composition	thermal conductivity (experimental) [W/(cm K)]
Si (film, polycrystalline (polysilicon))	0.34
Cd (at least 99.9% pure, 14 K)	4
Ag (99.999+% pure, recommended value, 100 K)	4.5
Nb (Im-3m, bcc, 1973 K)	0.86